Values from experiment

Researchers measured ZnTe (film, 1.2e+20 carriers per cm³, p-type, N-doped epitaxial film, 298 K) and found that its hole mobility is 16 cm²/(V s).
When GaAs (film, 4e+19 carriers per cm³, p-type, carbon-doped, Hall, 77 K) is measured, the hole mobility is 115 cm²/(V s).
When SiC (F-43m, 3C, maximum value, 300 K) is measured, the hole mobility is 40 cm²/(V s).
Researchers measured CoSb3 (Im-3, skutterudite, approximate value, 298 K) and found that its hole mobility is 3000 cm²/(V s).
When C (Fd-3m, film, 3e+18 carriers per cm³, diamond, heavily boron-doped, polycrystalline film on Al2O3, Hall) is measured, the hole mobility is 0.6 cm²/(V s).
Researchers measured ZnSe (film, p-type, N-doped, 1.26e17 cm-3 holes at 293 K, Hall, 86 K) and found that its hole mobility is 422 cm²/(V s).
When GeS (Pnma, orthorhombic) is measured, the hole mobility is 90 cm²/(V s).
Researchers measured CdTe (highest value obtained, drift, 300 K) and found that its hole mobility is 100 cm²/(V s).
Researchers measured Ge (p-type, Ga-doped, 297 K Hall coefficient 3310 cm3/C, Hall, 297 K) and found that its hole mobility is 3140 cm²/(V s).
When GaAs0.9Sb0.1 (film, 1.2e+18 carriers per cm³, vapour-grown single-crystal epitaxial film, 300 K) is measured, the hole mobility is 55 cm²/(V s).
When Zn3P2 (P42/nmc, tetragonal) is measured, the hole mobility is 100 cm²/(V s).
Researchers measured InP (F-43m, 1e+19 carriers per cm³, zincblende, 77 K) and found that its hole mobility is 18 cm²/(V s).